Measured properties

[measured] MgPdCl6(H2O)6 (hexagonal): density = 2.12 g/cm³
[measured] LiCl (298 K): density = 2.1 g/cm³
[measured] KI (297 K): density = 3.04 g/cm³
[measured] Na6MgB24O40(H2O)22 (P21/m, rivadavite): density = 1.905 g/cm³
[measured] Ag (average specific gravity): density = 10.5 g/cm³
[measured] RbInGeSe4 (orthorhombic, calculated from X-ray cell): density = 4.475 g/cm³
[measured] NaAlSi2O6 (jadeite, 298 K): density = 3.3 g/cm³
[measured] Rb2Ta6TiO18 (P-3m1, powder): density = 6.62 g/cm³